Experimental results

composition	unit cell (measured)
UGa5Os (P4/mmm, HoGa5Co type)	a = 4.318 Å, c = 6.813 Å